Experimental results

compound, source, quadrupole splitting [mm/s]
"GdFeO3 (Fe3+ high-spin, for Fe)", experimental, 0.02
"Fe0.66Ti0.34 (for Fe, 298 K)", experimental, 0.404
"SnO2 (for Sn, 298 K)", experimental, 0.497
"RbSnF3 (for Sn, 80 K)", experimental, 1.96
"Fe9O3(Si6O17)(OH)5 (P21/c, deerite, Fe2+, inner doublet; natural sample, minor Mg, Al, for Fe, 335 K)", experimental, 2.47
Sn2IF3 (for Sn), experimental, 1.34
"TbMn6Sn5.46In0.54 (Sn-2d site, moments along c, for Sn, 12 K)", experimental, 1.33
"FeO(OH) (powder, akaganeite (β), doublet D1, Cl-containing, undoped, sample Aka-0.10, for Fe, 298 K)", experimental, 0.54